Reported measurements

## Fe (293 K)
Lab-measured results
Young's modulus: 216 GPa

## H2O (P63/mmc, Ih, near the melting point, in the basal plane)
Lab-measured results
Young's modulus: 10 GPa

## Al2O3 (sapphire)
Lab-measured results
Young's modulus: 370 GPa

## ZnS (m-ZnS grade)
Lab-measured results
Young's modulus: 88 GPa

## Ti3SiC2 (298 K)
Lab-measured results
Young's modulus: 340 GPa

## Al3BC3 (ceramic)
Lab-measured results
Young's modulus: 163 GPa

## In
Lab-measured results
Young's modulus: 11 GPa

## ReB2
Lab-measured results
Young's modulus: 712 GPa

## NbB2 (293 K)
Lab-measured results
Young's modulus: 637 GPa

## Fe (140 K)
Lab-measured results
Young's modulus: 221 GPa

## K2Al4(Al2Si6O20)(OH)4 (muscovite, natural mica)
Lab-measured results
Young's modulus: 172 GPa

## ZrSiO4 (I41/amd, ceramic, zircon, sintered thin rods, 293 K)
Lab-measured results
Young's modulus: 226 GPa

## Ti (P63/mmc, polycrystal, α, commercially pure)
Lab-measured results
Young's modulus: 112 GPa

## Sn (tetragonal)
Lab-measured results
Young's modulus: 54 GPa

## Bi2Te2.7Se0.3 (polycrystal, n-type, nanograined bulk)
Lab-measured results
Young's modulus: 39 GPa

## Si ((100) face, undoped, indentation modulus, 50 nm depth)
Lab-measured results
Young's modulus: 165 GPa

## SiO2 (amorphous, adiabatic, from measured elastic constants)
Lab-measured results
Young's modulus: 72 GPa

## Ti (P63/mmc, α, hcp)
Lab-measured results
Young's modulus: 106 GPa

## Al2O3 (fully dense)
Lab-measured results
Young's modulus: 415 GPa

## Mo
Lab-measured results
Young's modulus: 301 GPa

## Al71Pd20Mn9 (icosahedral quasicrystal)
Lab-measured results
Young's modulus: 200 GPa

## Y2O3 (ceramic, cubic)
Lab-measured results
Young's modulus: 165 GPa

## Ag
Lab-measured results
Young's modulus: 80 GPa

## C (Fd-3m, diamond)
Lab-measured results
Young's modulus: 1180 GPa

## Ag (298 K)
Lab-measured results
Young's modulus: 76 GPa

## Sn (293 K)
Lab-measured results
Young's modulus: 46 GPa

## Si (polycrystal, isotropic aggregate average computed from measured single-crystal constants, 300 K)
Lab-measured results
Young's modulus: 163 GPa

## Fe80B20 (amorphous)
Lab-measured results
Young's modulus: 169 GPa

## Ir (298 K)
Lab-measured results
Young's modulus: 510 GPa

## Pd (fcc, 293 K)
Lab-measured results
Young's modulus: 121 GPa

## Si3N4 (ceramic, hot-pressed, zero porosity)
Lab-measured results
Young's modulus: 320 GPa

## Pt (polycrystal, 99.8% purity, annealed, 293 K)
Lab-measured results
Young's modulus: 172 GPa